Fe1.78Ge (P63/mmc, Ni2In type (B8_2), approximate) by measurement -> Curie temperature 480 K
La0.6Cd0.4Mn0.6Ti0.4O3 (40 mol% CdTiO3 in LaMnO3) by measurement -> Curie temperature 108 K
La0.7Ca0.3MnO3 (onset of ferromagnetic magnetization) by measurement -> Curie temperature 225 K
La0.7Sr0.3MnO3 (film, 1150 A film, compressively strained on (100) LaAlO3) by measurement -> Curie temperature 360 K
CrBe12 (approximate) by measurement -> Curie temperature 50 K
BaFe12O19 by measurement -> Curie temperature 712 K
NdCo2B2 (I4/mmm, polycrystal, body-centred tetragonal, at 0.1 T) by measurement -> Curie temperature 27 K
Sc75.9In24.1 by measurement -> Curie temperature 5.5 K
ErRh4B4 (Er ordering, at reentrant transition) by measurement -> Curie temperature 1 K
Er (P63/mmc, α, c.p.h., ferromagnetic-antiferromagnetic transition) by measurement -> Curie temperature 19 K
Ba2FeReO6 (Fm-3m, polycrystal, cubic double perovskite, ferrimagnetic, from magnetisation at 10 Oe) by measurement -> Curie temperature 315 K
Er (P63/mmc, to ferrimagnetic coil from antiferromagnetic spin wave) by measurement -> Curie temperature 20 K
Lu2Fe17N2.7 (P63/mmc, Th2Ni17 type) by measurement -> Curie temperature 678 K
Ho3Fe5O12 (Ia-3d, garnet, ferrimagnetic Neel temperature) by measurement -> Curie temperature 567 K
Mn3In (gamma brass, Cu5Zn8 type) by measurement -> Curie temperature 583 K
UGe2 by measurement -> Curie temperature 52.6 K
Er by measurement -> Curie temperature 19.9 K
Mn1.5Sn by measurement -> Curie temperature 269 K
Y3In0.5Fe4.5O12 (garnet) by measurement -> Curie temperature 444 K
Tb (lower transition, from antiferromagnetic state) by measurement -> Curie temperature 220 K
La0.6Eu0.1Sr0.3MnO3 by measurement -> Curie temperature 343 K
Gd0.7La0.3 by measurement -> Curie temperature 185 K
GdNi by measurement -> Curie temperature 69 K
Gd3Al2 by measurement -> Curie temperature 275 K